compound & method & formation enthalpy [kJ/mol] \\
\hline
Zn3N2 (298 K) & experiment & -22.18 \\
Al2O3(H2O)3 (gibbsite (bayerite), 298.15 K) & experiment & -2586.7 \\
CrO2 (298 K) & experiment & -610 \\
Cu3Sn (ε) & experiment & -30 \\
CsPu2Cl7 (derived from reaction data, 298.15 K) & experiment & -2399.4 \\
SnO2 (298 K) & experiment & -577.6 \\
Eu2O3 (cubic) & experiment & -1628 \\
Fe3O4 (magnetite, α, 298 K) & experiment & -1118.4 \\
Cu2O (cuprite) & experiment & -170 \\
SiO2 (298 K) & experiment & -878.5 \\
Fe(OH)3 (298 K) & experiment & -833 \\
H6(NH4)3Al5(PO4)8(H2O)18 (ammonium taranakite) & experiment & -18748 \\
LaN (298 K) & experiment & -301.5 \\
CdBr2 (298 K) & experiment & -316.2 \\
CaFeSi2O6 (hedenbergite, 298.15 K) & experiment & -2843.4 \\
Li2CO3 (298 K) & experiment & -1215 \\
FeSi2 (β) & experiment & -81.2 \\
LaTl3 (Pm-3m, AuCu3 type, 298 K) & experiment & -181 \\
PbMoO4 (wulfenite, 298 K) & experiment & -1112 \\
CdSeO4 (298.15 K) & experiment & -634.12 \\
Ca4Al2(CO3)0.5(OH)13(H2O)5.5 (AFm, 298 K) & experiment & -8270 \\
CaUO4 (298.15 K) & experiment & -2002.3 \\
PbS (298 K) & experiment & -94.3 \\
CaCl2(H2O)2 (298 K) & experiment & -1402.9 \\